Values from experiment

CsMnO4 by measurement -> density 3.6 g/cm³
EuIn2P2 (hexagonal, X-ray density from lattice parameters, 90 K) by measurement -> density 5.799 g/cm³
BiSe (nevskite) by measurement -> density 8.31 g/cm³
Sm2O2SO4 (orthorhombic) by measurement -> density 6.45 g/cm³